Measured properties

## LiF
Measured results
Young's modulus: 91 GPa